Laboratory data

CaCO3 (R-3c, calcite, 498 K) by measurement -> elastic constant C44 29.84 GPa
Ge (Fd-3m, diamond, 298 K) by measurement -> elastic constant C44 66.7 GPa